Laboratory data

Ir (291 K) | measured | thermal conductivity 1.483 W/(cm K)
ZrN (ceramic, hot-pressed, density 6.50 g/cm3, 955.4 K) | measured | thermal conductivity 0.182 W/(cm K)
Si (Fd-3m, diamond, 298 K) | measured | thermal conductivity 1.5 W/(cm K)
ThO2 (ceramic, 673 K) | measured | thermal conductivity 0.06 W/(cm K)